Values from experiment

[measured] Ca3(PO4)2 (at 589 nm): refractive index = 1.6
[measured] Mg2Al4Si5O18 (at 589 nm, cordierite, orthorhombic, least principal value): refractive index = 1.5
[measured] TiO2 (Pbca, at 589 nm, brookite, middle principal value): refractive index = 2.6
[measured] MgF2 (at 7000 nm, along c): refractive index = 1.3
[measured] BeAl2O4 (at 589 nm, orthorhombic, least principal value): refractive index = 1.7
[measured] InSb (F-43m, sphalerite, average between LO phonon and gap (n infinity), 298 K): refractive index = 4
[measured] BaFe4(OH)5(AsO4)3(H2O)5 (at 589 nm, middle principal value): refractive index = 1.7
[measured] PbS (at 86.1 nm): refractive index = 0.63